Measured properties

## Fe2(AsO4)(SO4)(OH)(H2O)5 (sarmientite)
Measured results
unit cell: a = 6.55 Å, b = 18.55 Å, c = 9.7 Å

## (NH4)3AlF6 (Fm-3m, (NH4)3AlF6 type)
Measured results
unit cell: a = 8.9 Å